Laboratory data

AlB2 (298 K) by measurement -> density 3.19 g/cm³
Os (P63/mmc, hcp, 293 K) by measurement -> density 22.5 g/cm³
MgB4O7(H2O)9 (hungchaoite) by measurement -> density 1.7 g/cm³
Se (hexagonal-rhombohedral, 293 K) by measurement -> density 4.792 g/cm³
PuGa3 (P63/mmc, Ni3Sn type) by measurement -> density 9.48 g/cm³
TlSbTe2 (R-3m) by measurement -> density 7.26 g/cm³
Ag2CrO4 by measurement -> density 5.6 g/cm³
NdN (cubic, theoretical (fully dense) density) by measurement -> density 7.69 g/cm³
NdFeO3 (perovskite, from unit-cell volume) by measurement -> density 7.007 g/cm³
Fe3O4 (magnetite, specific gravity, rounded to one figure) by measurement -> density 5 g/cm³
Cu(BrO3)2(H2O)6 (cubic) by measurement -> density 2.6 g/cm³
Gd2Ni17 (from lattice constants) by measurement -> density 8.796 g/cm³
KBe2BO3F2 (R32) by measurement -> density 2.4 g/cm³
TaN (hexagonal) by measurement -> density 14.4 g/cm³
Sr(PO3)2 (amorphous, metaphosphate glass) by measurement -> density 3.2 g/cm³
AmH3 (P-3c1, trigonal) by measurement -> density 9.76 g/cm³